## KH2PO4 (153 K)
Measured results
piezoelectric coefficient d36: 135 pC/N

## NH4H2AsO4
Measured results
piezoelectric coefficient d36: 27.5 pC/N